Laboratory data

[experimental] XeF3SbF6: unit cell = a = 5.394 Å, b = 15.559 Å, c = 8.782 Å
[experimental] TaFeTe4 (α, before annealing): unit cell = a = 12.43 Å
[experimental] Cs2O2: unit cell = a = 4.322 Å, b = 7.517 Å, c = 6.43 Å
[experimental] LiAlSi4O10 (petalite, monoclinic): unit cell = a = 11.32 Å, b = 5.14 Å, c = 7.62 Å
[experimental] IrV3 (Pm-3n, A15): unit cell = a = 4.79 Å
[experimental] CaAl2Si7O18(H2O)7 (stilbite): unit cell = a = 13.63 Å, b = 18.17 Å, c = 11.31 Å
[experimental] NaLaSiO4 (nepheline type): unit cell = a = 11.01 Å, c = 8.96 Å
[experimental] Na2MoO4 (Fd-3m, spinel, 298 K): unit cell = a = 9.108 Å
[experimental] Na2Te (cubic): unit cell = a = 7.329 Å
[experimental] TbB12 (cubic): unit cell = a = 7.504 Å
[experimental] La4O4Se3: unit cell = a = 13.232 Å, c = 4.101 Å
[experimental] AgReO4 (I41/a, scheelite type): unit cell = c = 11.81 Å
[experimental] Ti5Si3 (hexagonal): unit cell = a = 7.444 Å
[experimental] Cr2CuO4 (tetragonal spinel, pseudocubic spinel cell, 298 K): unit cell = a = 8.532 Å, c = 7.788 Å
[experimental] Y2Fe17H2.7 (P63/mmc, Th2Ni17 type): unit cell = a = 8.54 Å, c = 8.29 Å
[experimental] TiN (cubic): unit cell = a = 4.239 Å
[experimental] Yb3Sn2S7 (orthorhombic): unit cell = a = 11.4 Å, b = 12.64 Å
[experimental] Ni3P (Fe3P type): unit cell = a = 8.94 Å, c = 4.4 Å
[experimental] Hg0.75Mo0.25Sr2CuO4.6 (P4/mmm, powder): unit cell = a = 3.779 Å, c = 8.86 Å
[experimental] Y3Al3Fe2O12 (Ia-3d, powder, garnet): unit cell = a = 12.15 Å
[experimental] Co (α, hcp): unit cell = a = 2.51 Å, c = 4.1 Å
[experimental] CaMoO4 (I41/a, powder, scheelite, 1273 K): unit cell = a = 5.295 Å, c = 11.687 Å
[experimental] Tl2HgGeSe4 (tetragonal): unit cell = a = 7.995 Å, c = 6.762 Å
[experimental] YH2 (film, fcc β-phase): unit cell = a = 5.2 Å